Reported measurements

Ti (beta, iodide Ti, for Fe, 1198 to 1473 K) | measured | activation energy of diffusion 1.3703 eV
Ag (fcc, self-diffusion, for Ag) | measured | activation energy of diffusion 1.9547 eV
Cd (for Cd, in the basal plane, 403 to 583 K) | measured | activation energy of diffusion 0.82826 eV
Si (low dopant concentration, for As, 1373 to 1623 K) | measured | activation energy of diffusion 4.2 eV
LiNaSO4 (bcc, for Na) | measured | activation energy of diffusion 0.64 eV
Na2S (Fm-3m, antifluorite, above 520 C, for Na) | measured | activation energy of diffusion 1.65 eV
Al (for Be, 773 to 908 K) | measured | activation energy of diffusion 1.8213 eV
KCl (for Tl, 730 to 1000 K) | measured | activation energy of diffusion 1.3 eV